Measured properties

K2SO4 (literature value) by measurement -> Vickers hardness 102 kgf/mm²